Task: give the experimental result for Ca0.33V2O5 (298 K).
Answer: formation enthalpy -1774 kJ/mol

Task: give the experimental result for ErCl3(H2O)6 (monoclinic).
Answer: formation enthalpy -2838 kJ/mol